Values from experiment

formula & method & Schottky barrier for electrons [eV] \\
\hline
SiC ((0001) face, 6H, laterally homogeneous, extrapolated to image-force ideality factor, with Pd) & experiment & 1.24 \\
GaAs (e-beam evaporated and sputtered contacts, with Ta) & experiment & 0.7 \\